CdEr2S4
Band gap: 1.8 eV

K6Sb12O18(SbS3)2
Band gap: 2.25 eV